By experiment, one obtains for ZnO (donor, approximate value, for Zn interstitial) a defect level below the conduction band of 5 kJ/mol.